Values from experiment

[measured] CuBr (cubic): density = 5.05 g/cm³
[measured] Cr11Ge8: density = 7.4 g/cm³